Laboratory data

composition, source, defect level below the conduction band [meV]
"Si (acceptor, substitutional, thermal emission activation energy, for Pt)", measured, 227
"ZnO (donor, Zn site, approximate, for Ga)", measured, 55
"AlAs (donor, approximate value, for Si)", measured, 70
"CuInSe2 (film, singly ionized donor, n-type film, Cu/In = 0.84, for In on Cu antisite)", measured, 10
"SiC (P63mc, 4H, donor, deeper level, assigned to cubic site, for S)", measured, 410
"SiC (P63mc, 4H, donor, cubic site, for As)", measured, 127
"SiC (film, 4H, donor, shallower N level, extrapolated to zero doping, for N)", measured, 70.9
"Si (donor, substitutional, for Sb)", measured, 39
"Si (double donor, singly ionized Se+ (+/2+), tetrahedral site, A-center, for Se)", measured, 593.2
"Si (donor, ground-state ionization energy, for Sb)", measured, 39
"InSb (donor, Sb site, for Te)", measured, 0.6
"ZnO (wurtzite, shallow donor, bond-centred H, from 1s-2p transition, for H)", measured, 53
"Si (donor, neutral, ground state, for P)", measured, 45.31
"Ge (donor, 1s(A1) ground state, for Sb)", measured, 10.45
"Si (neutral substitutional double donor, 1s(A1) ground state, for Te)", measured, 198.7
"Si (neutral pair donor, 0/+, 1s(A1+) ground state, for S-S pair)", measured, 187.61